{"formula": "CoSb3 (skutterudite, minimum of the curve, near 400 C, 673 K)", "source": "lab-measured", "thermal conductivity [W/(m K)]": 4}